Table 3. Band-gap energy of some solids
Material	E_g (eV)
Rh3Te4	0
Cr3Rh	0